Laboratory data

Cu1.79S (digenite, cubic, deformed fluorite, Cu-rich side, 298 K) | experimental | unit cell a = 5.569 Å
NaZnF3 (GdFeO3 type) | experimental | unit cell a = 5.4 Å, b = 5.569 Å, c = 7.756 Å
Li2ZrTeO6 (R3) | experimental | unit cell a = 5.172 Å, c = 13.847 Å
Pb8O2Zn(OH)6(S2O3)4 (redmondite) | experimental | unit cell a = 9.167 Å, b = 10.658 Å, c = 14.062 Å